Experimental results

- MgO (periclase, Vinet equation of state, 300 K): pressure derivative of the bulk modulus (measured) 4.2
- Al (298 K): pressure derivative of the bulk modulus (measured) 4.4
- NaI: pressure derivative of the bulk modulus (measured) 5.3
- Mg2SiO4 (wadsleyite (β), adiabatic, anhydrous): pressure derivative of the bulk modulus (measured) 4.56
- Mg2SiO4 (wadsleyite (β)): pressure derivative of the bulk modulus (measured) 4.8